The valence and conduction bands of TlSe are separated by about 0.74 eV.

For KGaGeSe4, the band gap is around 2.32 eV.